Reported measurements

Experiment gives LiCl (Fm-3m, polycrystal, NaCl structure, Voigt-Reuss-Hill average of single-crystal constants, 298 K) a Young's modulus of 47.97 GPa. Experiment gives Sm0.91Y0.09S (Fm-3m, NaCl type, along [110]) a Young's modulus of 78.57 GPa. Experiment gives LiNbO3 (R3c) a Young's modulus of 170 GPa. Experiments find that Mg (polycrystal, microcrystalline, 298 K) has a Young's modulus of 44.15 GPa.